By experiment, one obtains for CuI (F-43m, marshite, γ, sphalerite type) a density of 5.7 g/cm³.

By experiment, one obtains for Ni3(AsO4)2(H2O)8 (annabergite) a density of 3 g/cm³.

By experiment, one obtains for Tc (isotope 99Tc, 298 K) a density of 12 g/cm³.

By experiment, one obtains for FeBr2 a density of 4.6 g/cm³.

By experiment, one obtains for LiI (Fm-3m, rock salt, 295 K) a density of 4.1 g/cm³.

Measurements on TaCl4F (I-4, tetragonal, calculated from X-ray cell) yield a density of 3.6 g/cm³.

By experiment, one obtains for Cu2Se (Fm-3m, α) a density of 6.8 g/cm³.

Measurements on Mn1.11Al0.89 yield a density of 5.2 g/cm³.